{"formula": "Si (amorphous, hydrogen-free, approximate)", "source": "measured", "optical gap [eV]": 1.5}
{"formula": "SiC (P63mc, 2H, excitonic gap, optical absorption)", "source": "measured", "optical gap [eV]": 3.33}
{"formula": "BaTiO3 (tetragonal, approximate absorption edge, optical absorption)", "source": "measured", "optical gap [eV]": 3.2}
{"formula": "La2O3 (film, annealed, spectroscopic ellipsometry)", "source": "measured", "optical gap [eV]": 5.25}
{"formula": "Bi12O17Cl2 (oxygen-vacancy-rich)", "source": "measured", "optical gap [eV]": 2.09}
{"formula": "Cu2S (γ (chalcocite), indirect, converted from CdS, transmission and reflection, along a)", "source": "measured", "optical gap [eV]": 1.13}
{"formula": "NaF", "source": "measured", "optical gap [eV]": 10.5}
{"formula": "Se (from absorption threshold wavelength, 300 K)", "source": "measured", "optical gap [eV]": 1.8}
{"formula": "ZnS (film, Tauc plot)", "source": "measured", "optical gap [eV]": 3.6}
{"formula": "C (amorphous, film, diamondlike carbon, sputtered from graphite target, low hydrogen)", "source": "measured", "optical gap [eV]": 0.91}
{"formula": "ZnO (film, 10 at% F-doped, SILAR-grown)", "source": "measured", "optical gap [eV]": 3.23}
{"formula": "NiO", "source": "measured", "optical gap [eV]": 3.5}
{"formula": "Ga2O3 (C2/m, β, (100) cleavage plane, Verneuil-grown, optical absorption, 298 K)", "source": "measured", "optical gap [eV]": 4.6}
{"formula": "As2S3 (amorphous, film, thermally evaporated, annealed at 150 C for 1 h, As-rich by EDX, Tauc extrapolation)", "source": "measured", "optical gap [eV]": 2.35}
{"formula": "ZnO (P63mc, film, wurtzite, optical transmittance derivative)", "source": "measured", "optical gap [eV]": 3.27}
{"formula": "Ti0.935Co0.065O2 (film, optical reflectance, 298 K)", "source": "measured", "optical gap [eV]": 3.29}